Laboratory data

## Ca2SiO4 (at 589 nm, I, monoclinic, least principal value)
Measured results
refractive index: 1.717

## SiO2 (P3121, at 589 nm, α-quartz, in the basal plane)
Measured results
refractive index: 1.544

## Na6MgB24O40(H2O)22 (P21/m, at 589 nm, rivadavite, greatest principal value)
Measured results
refractive index: 1.497

## BaAl2Si2O8 (at 589 nm, paracelsian, natural mineral, 92 mol% BaAl2Si2O8, least principal value)
Measured results
refractive index: 1.5702

## K2ZrF6 (at 589 nm, least principal value)
Measured results
refractive index: 1.454

## CaFe(SiO3)2 (at 589 nm, least principal value)
Measured results
refractive index: 1.726

## H7KCa2(PO4)4(H2O)2 (at 589 nm, greatest principal value)
Measured results
refractive index: 1.545

## ZnCl2 (I-42d, at 589 nm, α, least principal value)
Measured results
refractive index: 1.687

## Au (at 410 nm, 298 K)
Measured results
refractive index: 1.64

## TlI (Pm-3m, at 650 nm, CsCl type, approximate)
Measured results
refractive index: 2.72

## NaCaB5O6(OH)6(H2O)5 (P-1, at 589 nm, ulexite, greatest principal value)
Measured results
refractive index: 1.52

## NaCaB5O9(H2O)8 (P-1, at 589 nm, ulexite, middle principal value)
Measured results
refractive index: 1.506

## Fe2O3 (R-3c, hematite)
Measured results
refractive index: 2.988

## CsI (at 2000 nm)
Measured results
refractive index: 1.75

## Ge (at 4000 nm)
Measured results
refractive index: 4.0243

## SiO2 (at 589 nm, agate, natural agate)
Measured results
refractive index: 1.54

## LiNbO3 (stoichiometric, in the basal plane)
Measured results
refractive index: 2.296

## Ge (typical value)
Measured results
refractive index: 4

## SiO2 (amorphous, at 850 nm)
Measured results
refractive index: 1.453

## Si (at 10600 nm, 298 K)
Measured results
refractive index: 3.4

## SiO2 (amorphous, at 546.07 nm, 744 K)
Measured results
refractive index: 1.4658

## Sc(NO3)3(H2O)4 (at 589 nm, middle principal value)
Measured results
refractive index: 1.497

## Ag3AsS3 (R3c, at 587.6 nm, proustite, along c, 293 K)
Measured results
refractive index: 2.7896

## CaAl12O19 (at 589 nm, hexagonal, in the basal plane)
Measured results
refractive index: 1.757

## Be3Al2Si6O18 (at 589 nm, beryl (emerald), synthetic crystal, greatest principal value)
Measured results
refractive index: 1.564

## Ca(UO2)2(AsO4)2(H2O)8 (P4/nmm, at 589 nm, meta-uranospinite, biaxial sample, least principal value)
Measured results
refractive index: 1.591

## Mn4Be3(SiO4)3S (at 589 nm, helvite)
Measured results
refractive index: 1.736

## (NH4)2SO4 (at 589 nm, mascagnite, synthetic, middle principal value)
Measured results
refractive index: 1.523

## LiNaSiO3 (at 589 nm, greatest principal value)
Measured results
refractive index: 1.571

## NH4V(SO4)2(H2O)12 (Pa-3, 293 K)
Measured results
refractive index: 1.475

## Mg4Al10Si2O23 (at 589 nm, sapphirine, least principal value)
Measured results
refractive index: 1.7055

## SiO2 (amorphous, at 2300 nm, fused silica, Corning 7940)
Measured results
refractive index: 1.433